Task: give the experimental result for Fe0.75Rh0.25.
Answer: Curie temperature 987 K

Task: give the experimental result for La0.7Sr0.3MnO3 (film, 1150 A film, compressively strained on (100) LaAlO3).
Answer: Curie temperature 360 K

Task: give the experimental result for Gd3Co0.4Fe4.2Ge0.4O12.
Answer: Curie temperature 470 K

Task: give the experimental result for Fe6(OH)8O4CO3(H2O)3 (ferric green rust, x = 1, approximate, synthetic).
Answer: Curie temperature 80 K